Values from experiment

Measurements on Si0.7H0.3 (amorphous, a-Si:H with 30 at.% H, approximate) yield an optical gap of 2.0 eV.

Measurements on CuIn0.73Ga0.27Se2 (film, slightly Cu-poor, Cu/(In+Ga) 0.8-0.9) yield an optical gap of 1.16 eV.